- MnFe2O4 (jacobsite): Curie temperature (measured) 570 K
- Gd5Si4 (Pnma, orthorhombic Gd5Si4-type O(I)): Curie temperature (measured) 336 K
- Gd (α, phase within multiphase Gd-Ag-Fe alloys): Curie temperature (measured) 300 K
- Ni2Mn1.352In0.648 (polycrystal, cubic, austenite phase): Curie temperature (measured) 326 K